Task: give the experimental result for HAu(CN)4(H2O)3.
Answer: melting point 50 °C

Task: give the experimental result for Ca2Al0.54Mg0.73Si1.73O7 (minimum melting point of solid solution series).
Answer: melting point 1390 °C